Laboratory data

Experiment gives Au5Sn a Poisson's ratio of 0.4. Experiment gives NaI (polycrystal, 298 K) a Poisson's ratio of 0.27.